composition & method & unit cell \\
\hline
Lu2Fe16.5Ru0.5 (hexagonal, 298 K) & experiment & a = 8.41 Å, c = 8.3 Å \\
(NH4)6W3O4F10(H2O) & experiment & a = 13.59 Å, b = 8.22 Å, c = 15.44 Å \\